Laboratory data

Ni(OH)2 (α, 1s, for O) | experimental | core-level binding energy 531 eV
Ce (4s, for Ce) | experimental | core-level binding energy 288 eV
FeS1.6Se0.4 (powder, 2p1/2, for Fe) | experimental | core-level binding energy 720.2 eV
NiO (2p3/2, referenced to adventitious C 1s at 284.9 eV, for Ni) | experimental | core-level binding energy 854.6 eV
NiSO4 (1s, C 1s = 285.0 eV reference, for O) | experimental | core-level binding energy 532.4 eV
Sm (3s, for Sm) | experimental | core-level binding energy 1723 eV
PbSe (3d5/2, Na and Cl doped, for Se) | experimental | core-level binding energy 53.4 eV
NaCl (2p3/2, for Cl) | experimental | core-level binding energy 199.1 eV
Zr76Fe24 (amorphous, 2p3/2, relative to Fermi level, for Fe) | experimental | core-level binding energy 706.9 eV
Si (7.5e+15 carriers per cm³, 2p, p-type (111) surface with strong downward band bending, for Si) | experimental | core-level binding energy 99.7 eV
Na (2p, for Na) | experimental | core-level binding energy 30.4 eV
Al2O3 (2p, C 1s = 285.0 eV reference, for Al) | experimental | core-level binding energy 74.5 eV
CuInS2 (powder, 2p3/2, for Cu) | experimental | core-level binding energy 931.79 eV
Sb2S3 (3d5/2, for Sb) | experimental | core-level binding energy 529.7 eV
Si (L2 (2p1/2), for Si) | experimental | core-level binding energy 100 eV
SnO (Sn 3d5/2, SnO phase component in Pt-doped SnO2 sensor surface, for Sn) | experimental | core-level binding energy 485.4 eV